Laboratory data

## PrBiSe3 (orthorhombic)
Experimental results
unit cell: a = 11.3 Å, b = 11.42 Å, c = 4 Å

## VO1.96F0.04 (P42/mnm, rutile)
Experimental results
unit cell: a = 4.554 Å, c = 2.854 Å